Reported measurements

- RbF: elastic constant C12 (experimental) 13.5 GPa
- Fe (298 K): elastic constant C12 (experimental) 132 GPa
- Zn (hcp): elastic constant C12 (experimental) 34.2 GPa
- CaCO3 (R-3c, calcite): elastic constant C12 (experimental) 53.9 GPa
- Pb (Fm-3m, fcc, 296 K): elastic constant C12 (experimental) 42.31 GPa
- KBr (1003 K): elastic constant C12 (experimental) 5.36 GPa
- InAs (adiabatic, 298 K): elastic constant C12 (experimental) 45.3 GPa
- Al5.1Li3Cu (icosahedral quasicrystal, 298 K): elastic constant C12 (experimental) 32.5 GPa
- NaI (cubic, 298 K): elastic constant C12 (experimental) 9 GPa
- C (Fd-3m, diamond, 12C isotope (100%)): elastic constant C12 (experimental) 124.8 GPa
- W (Im-3m, bcc): elastic constant C12 (experimental) 203 GPa
- Pb0.9823Tl0.0177 (77 K): elastic constant C12 (experimental) 44.74 GPa